Measured properties

compound, source, bond length [Å]
"Mn (β, cubic A13, phase stable at 727-1095 C, for Mn-Mn)", experimental, 2.4
"CoF2 (P42/mnm, rutile, four equal bonds of MX6 octahedron, for Co-F)", experimental, 2
"CrCl2 (four short bonds of distorted octahedron, for Cr-Cl)", experimental, 2.4
"MgO (Fm-3m, periclase, octahedral Mg site, for Mg-O)", experimental, 2.1
"Sb2S3 (stibnite, shortest bond, second Sb site, for Sb-S)", experimental, 2.5
"Hg2Cl2 (I4/mmm, calomel, for Hg-Cl)", experimental, 2.4
"Al2Be3Si6O18 (P6/mcc, beryl, for Be-O)", experimental, 1.7
"Fe2O3 (R-3c, α, average of unequal distances, for Fe-O)", experimental, 2
"V8O15 (P-1, Magnéli phase, triclinic, V6-V8 sites, in chain, metallic phase, for V-V, 298 K)", experimental, 2.8
"Ag (Fm-3m, fcc, listed as at melting point, for Ag-Ag)", experimental, 2.9
"SNSb2F11 (P21/c, terminal bonds, for Sb-F)", experimental, 1.9
"Ti3AlC (Pm-3m, perovskite, for Ti-Al)", experimental, 2.9
"B (within B12 icosahedron, crystalline boron, for B-B)", experimental, 1.8
"EuAgAs (P63/mmc, Ni2In type, for As-Eu)", experimental, 3.3
"LiBr (face-centered cubic alkali halide, for Li-Br)", experimental, 2.8
"I2Sb2F11 (within I2+ cation, for I-I)", experimental, 2.6
"Sn (shorter of two distances, listed as at melting point, for Sn-Sn)", experimental, 3
"SiO2 (cristobalite, mean Si-O distance in the silicate tetrahedra, for Si-O)", experimental, 1.6
"MnO2 (P42/mnm, β, C4, shortest metal-metal distance, not metal-oxygen, for Mn-Mn)", experimental, 2.9
TiH2 (for Ti-H), experimental, 1.9
"Fe (γ, fcc, high-temperature phase, above 908 C, for Fe-Fe)", experimental, 2.6
"Au3Y3Sb4 (I-43d, Au3Y3Sb4 type, for Y-Sb)", experimental, 3.3
"Au (fcc, for Au-Au, 971 K)", experimental, 2.9
"La (α (hexagonal), for La-La)", experimental, 3.7